{"formula": "Na2CO3(H2O)10", "source": "measured", "monoclinic angle β [°]": 115.85}
{"formula": "Mn2Al3(SiO4)(Si2O7)(OH)3 (sursassite)", "source": "measured", "monoclinic angle β [°]": 109}